Table 2. Band gap of some solids
Material	$E_g$ (eV)
Tl2SnSe3	1.3
BaSe	3.7
Tl4SnSe4	1.5
Li2In2SiSe6	2.54